{"formula": "Si (interstitial, donor (+/0), for Fe)", "source": "measured", "defect level above the valence band [eV]": 0.38}